formula	elastic constant C33 (measured) [GPa]
Al2SiO5 (sillimanite)	388